Laboratory data

composition	heat of fusion (measured) [kcal/mol]
V2O5	16
NaNO3	3.7
LiF	6.4
Co(NO3)2(H2O)6	8.8
Cl2 (solid, approximate)	1.6
H2O (ice)	1.4
ZnBr2	3.7
Na2S2O3(H2O)5	9.3
MnS (1814 K)	6.2
K2B4O7	25
LiNO3	6
LaF3	12
NaI	5.2
HCl (solid)	0.51
RbCl	5.7
BaCl2	3.9
KHF2	1.6
InP (F-43m, sphalerite)	15
P (molecular P4 form)	0.15
LaTl3 (Pm-3m, AuCu3 type)	20
YbSn3 (Pm-3m, AuCu3 type)	15
In	0.78
GeH4 (C, I)	0.2
B2S3	12
MoF6	1
C3O2	1.3
Mg	2
K2Si4O9 (B)	12
CaCl2(H2O)6	8.9
Na2SO4(H2O)10	16
Na (bcc)	0.62
LiCl	4.8